{"formula": "Si (at 458 nm)", "source": "lab-measured", "refractive index": 4.633}
{"formula": "MgTh(NO3)6(H2O)8 (at 589 nm, greatest principal value)", "source": "lab-measured", "refractive index": 1.534}
{"formula": "BaSiO3(H2O)6 (at 589 nm, least principal value)", "source": "lab-measured", "refractive index": 1.542}
{"formula": "SiO2 (at 589 nm, dodecasil 3C, mean index, guest-free microporous framework)", "source": "lab-measured", "refractive index": 1.393}